Reported measurements

composition & method & Curie temperature [K] \\
\hline
Ba3Co2Fe24O41 (Z-type) & experiment & 683 \\
MnFeCrO4 (spinel) & experiment & 375 \\
HoZn (Pm-3m, CsCl type) & experiment & 80 \\
Dy (transition from helical antiferromagnet to collinear ferromagnet) & experiment & 85 \\
MnV2O4 (Fd-3m) & experiment & 52 \\
TmFe10Mo2 (I4/mmm, ThMn12 type) & experiment & 290 \\
CuCr2Te4 (Fd-3m, spinel) & experiment & 365 \\
Nd0.62Pb0.38MnO3 (distorted perovskite) & experiment & 175 \\